Experimental results

| compound | activation energy of ionic conduction [kcal/mol], measured |
|---|---|
| Zr0.92Sc0.16O2.08 (ZrO2 + 8 mol% Sc2O3, for O) | 15.2 |